Laboratory data

| composition | melting point [°C], measured |
|---|---|
| LiRbBr2 (incongruent) | 306 |
| Na2WO4 (anhydrous salt) | 698 |